Measured properties

composition & method & melting point [K] \\
\hline
TiN (cubic) & experiment & 3173 \\